Experimental results

formula & method & unit cell \\
\hline
CuAl2O4 (Fd-3m, spinel) & experiment & a = 8.064 Å \\
AlSi2O5(OH) (pyrophyllite-1Tc, triclinic, C-1 cell) & experiment & a = 5.16 Å, b = 8.966 Å, c = 9.347 Å \\
Pd3B2 (hexagonal) & experiment & a = 6.49 Å, c = 3.43 Å \\
UBe12.89Cu0.11 (as cast) & experiment & a = 10.261 Å \\
AgHoSe2 (tetragonal, AgYbS2 type) & experiment & a = 7.93 Å, c = 12.26 Å \\
Tl2Ba2Ca2Cu3O10 (Tl-2223) & experiment & a = 3.85 Å, c = 35.88 Å \\
LiFeP (P4/nmm, anti-PbFCl structure) & experiment & a = 3.692 Å, c = 6.031 Å \\
Ir3Ge7 (Im-3m, Ir3Sn7 type) & experiment & a = 8.752 Å \\
BaMnF4 (orthorhombic) & experiment & c = 6 Å \\
Th (α, fcc, 298 K) & experiment & a = 5.086 Å \\
TlMo6O17 (P-3m1) & experiment & a = 5.543 Å \\
Sb2S2.85Se0.15 (powder) & experiment & a = 11.32 Å, b = 3.85 Å, c = 11.24 Å \\
NaAlSi2O6 (polycrystal, jadeite, recovered from high pressure, in multiphase aggregate) & experiment & c = 5.219 Å \\
MgCO3(H2O)5 (lansfordite) & experiment & a = 12.48 Å, c = 7.34 Å \\
MgSiO3 (powder, tetragonal garnet) & experiment & a = 11.47 Å, c = 11.398 Å \\
Ba2CuO4 (film, 214, epitaxial on SrTiO3) & experiment & c = 14.6 Å \\
LiCrGeO4 (spinel) & experiment & a = 8.2 Å \\
CdCr2O4 (Fd-3m, spinel) & experiment & a = 8.584 Å \\
Sn3(OH)2OSO4 (orthorhombic) & experiment & c = 12.14 Å \\
Ti6S (hexagonal) & experiment & a = 2.966 Å \\
BaS (Fm-3m, NaCl type, 294 K) & experiment & a = 6.388 Å \\
MnV2O4 (Fd-3m, spinel) & experiment & a = 8.51 Å \\
Cu4Sn2Cr6Se15 (cubic, wide homogeneity region) & experiment & a = 11.24 Å \\
Na2AuAs (orthorhombic, Na2AuSb type) & experiment & a = 8.871 Å, b = 7.129 Å, c = 5.76 Å \\